Values from experiment

compound, source, formation enthalpy [kJ/mol]
"MgO (Fm-3m, periclase, 298 K)", lab-measured, -601.5
"NaBrO3 (cubic, 298 K)", lab-measured, -343
Ta2N (298 K), lab-measured, -270.9
"Ag2S (rhombic, 298 K)", lab-measured, -32.59
GeO (298 K), lab-measured, -255.2
CoBr2 (298 K), lab-measured, -211.7
Na2Te (II), lab-measured, -351.5
MnSO4(H2O)4 (298 K), lab-measured, -2256.4
LiHSeO3 (298.15 K), lab-measured, -817.85
ZrCl4 (298 K), lab-measured, -981
"AlO(OH) (α, orthorhombic, 298.15 K)", lab-measured, -1000
"In2S3 (cubic, 298 K)", lab-measured, -355.6
TiAl3 (298 K), lab-measured, -146.4
Pr6O11 (298 K), lab-measured, -5686.1
"Sm2O3 (monoclinic B-type, 298.15 K)", lab-measured, -1823.6
N2H5NO3 (solid), lab-measured, -238
Li2S (298 K), lab-measured, -446.6
La2O3 (A-type), lab-measured, -1794
"FeCO3 (siderite, 298 K)", lab-measured, -755.9
ZrN (298 K), lab-measured, -343.9
ZrH2, lab-measured, -167.4
NaOH (298 K), lab-measured, -427.77
ZnCl2 (298 K), lab-measured, -415
"Fe2P (relative to white phosphorus, 298 K)", lab-measured, -160.3
"Sb2S3 (amorphous, orange, 298 K)", lab-measured, -147.3
"LiF (Fm-3m, rock-salt, 298 K)", lab-measured, -611.9
CaCO3 (298 K), lab-measured, -1208
"CaSO4 (insoluble, 298.15 K)", lab-measured, -1434.1
ZnO (298 K), lab-measured, -348
NbO (298 K), lab-measured, -408.78
CsOH (298 K), lab-measured, -417
"SiO2 (cristobalite, 298 K)", lab-measured, -908